Reported measurements

ZnS (Irtran 2) by measurement -> density 4.09 g/cm³
ZrB2 (hexagonal, theoretical density) by measurement -> density 6.09 g/cm³
SiC (α (2H), whiskers) by measurement -> density 3.18 g/cm³
P (white, 293 K) by measurement -> density 1.828 g/cm³
Be (hcp, 293 K) by measurement -> density 1.82 g/cm³
Nb4AlC3 by measurement -> density 6.98 g/cm³
Th by measurement -> density 11.75 g/cm³
Fe (polycrystal, ingot iron) by measurement -> density 7.86 g/cm³
PdNiAs (majakite, calculated from cell) by measurement -> density 10.5 g/cm³
NaH (relative density) by measurement -> density 1.39 g/cm³
K2SnBr6 by measurement -> density 3.783 g/cm³
FeCO3 (siderite, 298 K) by measurement -> density 3.88 g/cm³